Values from experiment

[experimental] ZnSe (direct gap E0): pressure slope of the gap = 70 meV/GPa
[experimental] GaAs0.999N0.001 (approximate shift rate of conduction band edge, photoluminescence under pressure, 90 K): pressure slope of the gap = 85 meV/GPa
[experimental] GaAs (direct gap, linear coefficient of quadratic fit, from near-band-edge emission, photoluminescence, 10 K): pressure slope of the gap = 122 meV/GPa
[experimental] Ge (indirect, Gamma-L): pressure slope of the gap = 50 meV/GPa
[experimental] AlSb (F-43m, zincblende, indirect gap): pressure slope of the gap = -15 meV/GPa
[experimental] GaP (conduction minimum at X): pressure slope of the gap = -17 meV/GPa
[experimental] GaP (conduction minimum at X): pressure slope of the gap = -11 meV/GPa
[experimental] AgBr (indirect exciton gap, resonant Raman scattering, 7 K): pressure slope of the gap = -15.1 meV/GPa
[experimental] InP: pressure slope of the gap = 91 meV/GPa
[experimental] PbSe (direct gap, 300 K): pressure slope of the gap = -86 meV/GPa
[experimental] GaN (F-43m, zincblende): pressure slope of the gap = 43 meV/GPa
[experimental] InSb: pressure slope of the gap = 157 meV/GPa
[experimental] GaN (P63mc, wurtzite): pressure slope of the gap = 39 meV/GPa
[experimental] Te (trigonal, same for light polarized parallel and perpendicular to c, optical absorption edge): pressure slope of the gap = -203.4 meV/GPa
[experimental] PbS (Fm-3m, galena, B1 (rock-salt), 298 K): pressure slope of the gap = -91 meV/GPa
[experimental] As2Se3 (shift of optical absorption edge, optical absorption, 80 K): pressure slope of the gap = -100 meV/GPa
[experimental] CuInSe2: pressure slope of the gap = 28 meV/GPa
[experimental] Cd0.75Mn0.25Se (direct gap, linear coefficient of quadratic fit): pressure slope of the gap = 44 meV/GPa
[experimental] AlSb (indirect, Gamma-X): pressure slope of the gap = -16 meV/GPa
[experimental] NaI (Fm-3m, NaCl structure, from exciton energy shift): pressure slope of the gap = 143 meV/GPa
[experimental] GaP: pressure slope of the gap = -14 meV/GPa
[experimental] InSb (direct gap, approximate): pressure slope of the gap = 120 meV/GPa
[experimental] GaAs: pressure slope of the gap = 129 meV/GPa
[experimental] CdSnP2 (absorption, 300 K): pressure slope of the gap = 73 meV/GPa
[experimental] GaP (F-43m, zinc blende, indirect gap, optical under hydrostatic pressure, 300 K): pressure slope of the gap = -11 meV/GPa
[experimental] GaSb (direct gap): pressure slope of the gap = 145 meV/GPa
[experimental] SiC (F-43m, 3C, indirect gap, linear coefficient from reanalysis with sublinear term, optical absorption under pressure): pressure slope of the gap = -3.4 meV/GPa
[experimental] GaN (P63mc, wurtzite, optical absorption): pressure slope of the gap = 37 meV/GPa
[experimental] GaP (300 K): pressure slope of the gap = -11.1 meV/GPa
[experimental] InSb (direct gap): pressure slope of the gap = 165 meV/GPa
[experimental] Si (amorphous, film, optical (Tauc) gap, hydrostatic, annealed, 298 K): pressure slope of the gap = 2.5 meV/GPa
[experimental] Si (diamond, indirect gap): pressure slope of the gap = -15 meV/GPa